Reported measurements

Experiment gives Si (some tabulated values extrapolated from lower temperatures, for Li, 1473 K) a solid solubility of 6e+19 per cm³.
Experiments find that GaAs (film, electrically active limit, MBE-grown, for Si) has a solid solubility of 1.3e+19 per cm³.